Laboratory data

## Al (0.3% impurities, 673 K)
Measured results
thermal conductivity: 227 W/(m K)

## Pt (300 K)
Measured results
thermal conductivity: 68.42 W/(m K)

## C (diamond, natural diamond)
Measured results
thermal conductivity: 2000 W/(m K)

## Ag (298 K)
Measured results
thermal conductivity: 433 W/(m K)

## Si3N4 (1473 K)
Measured results
thermal conductivity: 9.5 W/(m K)

## SiN1.1 (amorphous, film, low-stress microscale sample)
Measured results
thermal conductivity: 3.2 W/(m K)

## Al
Measured results
thermal conductivity: 239 W/(m K)

## Se (amorphous, 298 K)
Measured results
thermal conductivity: 0.506 W/(m K)

## Be2C (1493 K)
Measured results
thermal conductivity: 16 W/(m K)

## Al2O3 (773 K)
Measured results
thermal conductivity: 12.1 W/(m K)

## As (film, black arsenic, 124 nm thick, along zigzag, 350 K)
Measured results
thermal conductivity: 5 W/(m K)

## Pr2Zr2O7
Measured results
thermal conductivity: 1.5 W/(m K)

## Be (1000 K)
Measured results
thermal conductivity: 88.7 W/(m K)

## Nb (Im-3m, bcc, 293 K)
Measured results
thermal conductivity: 54.5 W/(m K)

## Si (film, polycrystalline CMOS gate poly-Si film)
Measured results
thermal conductivity: 22.4 W/(m K)

## Mg (573 K)
Measured results
thermal conductivity: 157 W/(m K)

## Nb (1000 K)
Measured results
thermal conductivity: 61.2 W/(m K)

## SiO2 (amorphous, fused silica)
Measured results
thermal conductivity: 1.2 W/(m K)

## Hg (solid, pure, solid, 173 K)
Measured results
thermal conductivity: 29 W/(m K)

## U (300 K)
Measured results
thermal conductivity: 22.5 W/(m K)

## Al2O3 (ceramic, approximate, pure alumina, 773 K)
Measured results
thermal conductivity: 10 W/(m K)

## Ca3Al2(SiO4)3 (grossular, normal conditions)
Measured results
thermal conductivity: 5.32 W/(m K)

## S (α, at STP)
Measured results
thermal conductivity: 0.269 W/(m K)

## V (600 K)
Measured results
thermal conductivity: 33 W/(m K)